Values from experiment

[measured] Bi (enthalpy of atomisation at 298 K, not 0 K, 298 K): cohesive energy = 49.7 kcal/mol
[measured] Rb (heat of sublimation at 25 C, 298 K): cohesive energy = 20.5 kcal/mol
[measured] Sc (heat of sublimation, 0 K): cohesive energy = 93 kcal/mol
[measured] C (Fd-3m, diamond, sublimation energy to atomic vapour): cohesive energy = 171.25 kcal/mol
[measured] Rb (sublimation energy of the metal): cohesive energy = 19.9 kcal/mol
[measured] Cr (heat of atomisation at 298 K, 298 K): cohesive energy = 95 kcal/mol
[measured] Li (enthalpy of atomization at 298.15 K, 298 K): cohesive energy = 38.4 kcal/mol
[measured] Os (P63/mmc, hcp, heat of sublimation): cohesive energy = 187.4 kcal/mol
[measured] BeS (four-coordinate structure): cohesive energy = 200 kcal/mol
[measured] CuCl: cohesive energy = 143 kcal/mol
[measured] V (heat of vaporization to atoms): cohesive energy = 120 kcal/mol
[measured] Hf (enthalpy of atomisation at 298 K, 298 K): cohesive energy = 148 kcal/mol
[measured] Mo (heat of atomisation): cohesive energy = 158 kcal/mol
[measured] Cd (P63/mmc, hcp, atomization enthalpy at 298 K, 298 K): cohesive energy = 27 kcal/mol
[measured] Sc (enthalpy of atomisation at 298 K, 298 K): cohesive energy = 88 kcal/mol
[measured] Ir (heat of sublimation, 298 K): cohesive energy = 165 kcal/mol